Values from experiment

Researchers measured BaS (for Ba-S) and found that its bond length is 3.2 Å.
When FeGe2 (crystalline, Ge and Fe edges, for Fe-Ge, 77 K) is measured, the bond length is 2.5 Å.
Researchers measured NaNH4SeO4(H2O)2 (II, Se(II)-O6, for Se-O, 148 K) and found that its bond length is 1.7 Å.
Researchers measured (Na2O)1.29(Al2O3)11 (P63/mmc, beta alumina, mean, tetrahedral Al(2) site, for Al-O) and found that its bond length is 1.8 Å.
Researchers measured KFeS2 (C2/c, for Fe-Fe) and found that its bond length is 2.7 Å.
When Sr(HSO4)2(H2SO4) (mean S-OH (protonated O) in H2SO4 groups, for S-O) is measured, the bond length is 1.5 Å.
Researchers measured Cu3(SO3)2(H2O)2 (monovalent Cu site, for Cu-S) and found that its bond length is 2.1 Å.
Researchers measured Co9S8 (Fm-3m, cubic, octahedral Co(1) site, for Co-S) and found that its bond length is 2.4 Å.